Measured properties

By experiment, one obtains for TlI (thermal work function, p-type) a work function of 5.4 eV.
Measurements on MoN (capacitor top electrode material) yield a work function of 5.33 eV.